{"formula": "I", "source": "experimental", "bulk modulus [GPa]": 14.5}
{"formula": "SiO2 (amorphous, fused quartz, 298 K)", "source": "experimental", "bulk modulus [GPa]": 37.3}
{"formula": "Mg1.8Fe0.2SiO4 (Fd-3m, ringwoodite, hydrous, about 1 wt% H2O; adiabatic, VRH average, finite strain fit, 298 K)", "source": "experimental", "bulk modulus [GPa]": 177}
{"formula": "FeSiO3 (ferrosilite, orthorhombic pyroxene, adiabatic, isotropic average, 298 K)", "source": "experimental", "bulk modulus [GPa]": 101}